Experimental results

La0.7Sr0.3Mn0.9Fe0.1O3 (R-3c) by measurement -> Curie temperature 310 K
La0.75Ca0.25MnO3 (orthorhombic perovskite) by measurement -> Curie temperature 240 K
Ni43Mn44Co2Sn11 (polycrystal, austenite, Heusler, austenitic phase, arc-melted) by measurement -> Curie temperature 334 K
Co2TiO4 (spinel) by measurement -> Curie temperature 55 K
BaCoFe6O11 (Y-type hexaferrite) by measurement -> Curie temperature 610 K
Y2Fe14B (tetragonal) by measurement -> Curie temperature 565 K
DyAl2 (Fd-3m, cubic Laves) by measurement -> Curie temperature 68 K
NiSnF6(H2O)6 (R-3) by measurement -> Curie temperature 0.164 K
CoCr2O4 (Fd-3m, spinel) by measurement -> Curie temperature 98 K
GaV4S8 (R3m, lacunar spinel, low-temperature polar R3m, ferromagnetic-like transition, cycloidal state in zero field near it) by measurement -> Curie temperature 13 K
Pr0.67Ba0.33Mn0.95Fe0.05O3 by measurement -> Curie temperature 128 K
Gd (bulk) by measurement -> Curie temperature 293 K
Sr2MnReO6 (P21/c, double perovskite) by measurement -> Curie temperature 120 K
URhGe (Pnma) by measurement -> Curie temperature 9.5 K
Ce0.6Pr0.4Al2 (in 19 kOe field) by measurement -> Curie temperature 17 K
Au2MnAl (Heusler) by measurement -> Curie temperature 258 K
AlC1.1Fe3 (antiperovskite, approximate) by measurement -> Curie temperature 292 K
Fe75Cr10B15 (amorphous) by measurement -> Curie temperature 287 K
Sr1.85Ce0.15FeMoO6 (I4/m, polycrystal, tetragonal double perovskite) by measurement -> Curie temperature 422 K
Y2Fe17C3 by measurement -> Curie temperature 660 K
Zn0.85Co0.15O (film, poor reproducibility between films) by measurement -> Curie temperature 300 K
La2CoMnO6 (annealed) by measurement -> Curie temperature 270 K
Tb0.8Gd0.2Al2 (in a field of 19 kOe) by measurement -> Curie temperature 126 K
Ho0.6Er0.4Rh4B4 (powder, first-order transition from superconducting state, 11B-enriched) by measurement -> Curie temperature 3.6 K